Laboratory data

- BaFeO3 (perovskite): magnetic order (experimental) ferromagnetic
- HoAgSn: magnetic order (experimental) antiferromagnetic
- FeCl2 (A-type): magnetic order (experimental) antiferromagnetic
- Fe0.5Mn0.5 (γ): magnetic order (experimental) antiferromagnetic